Experimental results

## LaF3 (3d5/2 main line, relative to vacuum, for La)
Lab-measured results
core-level binding energy: 847 eV

## LiNi0.4Mn0.4Co0.2O2 (R-3m, powder, alpha-NaFeO2 type, 2p1/2, referenced to C 1s at 284.8 eV, for Co)
Lab-measured results
core-level binding energy: 795.1 eV

## Rb (3d5/2, for Rb)
Lab-measured results
core-level binding energy: 111 eV

## Os (3p1/2, for Os)
Lab-measured results
core-level binding energy: 2792 eV

## CdF2 (3d5/2, C 1s = 285.0 eV reference, for Cd)
Lab-measured results
core-level binding energy: 405.6 eV

## Ce (3d5/2, for Ce)
Lab-measured results
core-level binding energy: 882 eV

## In (4d5/2, for In)
Lab-measured results
core-level binding energy: 16.4 eV

## SiO2 (amorphous, film, Si 2p, one of three resolved bulk components, lowest, for Si)
Lab-measured results
core-level binding energy: 102.1 eV

## LiSO2F (film, 1s, component of mixed surface layer on Li, LiPF6 electrolyte, for O)
Lab-measured results
core-level binding energy: 534.3 eV

## HfO2 (film, 4f7/2, Hf4+ component, slightly O-deficient polycrystalline film, for Hf)
Lab-measured results
core-level binding energy: 17.16 eV

## Cr (Cr 2p3/2, component peak on worn CrMoN film surface, for Cr)
Lab-measured results
core-level binding energy: 574.3 eV

## Cr(OH)3 (film, Cr 2p3/2, in outer corrosion film on steel, for Cr)
Lab-measured results
core-level binding energy: 577.69 eV